When NaFe3(PO4)2(OH)4(H2O)2 (P41, avelinoite) is measured, the unit cell is a = 7.32 Å, c = 19.4 Å.
Researchers measured Cu2Tb2O5 (powder, orthorhombic indexing, short axis c') and found that its unit cell is c = 3.54 Å.
Researchers measured Fe3O3.9F0.1 (Fd-3m, spinel) and found that its unit cell is a = 8.4 Å.
When Al2(NH4)(PO4)2(OH)(H2O)2 (monoclinic) is measured, the unit cell is a = 9.62 Å, b = 9.57 Å, c = 9.56 Å.
Researchers measured PuH3 (P-3c1, trigonal) and found that its unit cell is a = 6.55 Å, c = 6.76 Å.
When CuP2 (mP12, CuP2 type) is measured, the unit cell is a = 5.8 Å, b = 4.81 Å, c = 7.53 Å.
Researchers measured ScAl2 (Fd-3m, Cu2Mg type) and found that its unit cell is a = 7.58 Å.
Researchers measured (NH4)2SO4 (orthorhombic, above -50 C) and found that its unit cell is a = 5.98 Å, b = 10.62 Å, c = 7.78 Å.
Researchers measured FeSb2 (loellingite, 298 K) and found that its unit cell is a = 5.83 Å.
When CuSe (P63/mmc, klockmannite (covellite type)) is measured, the unit cell is a = 3.94 Å, c = 17.25 Å.
When Fe2.96Ni1.29GeTe2 (polycrystal, trigonal) is measured, the unit cell is a = 4.03 Å, c = 29.23 Å.
Researchers measured VAl11 (face-centred cubic) and found that its unit cell is a = 14.59 Å.